| Crystal | Eg (eV) |
|---|---|
| Y₂C | 0 |
| CuYO₂ | 3.5 |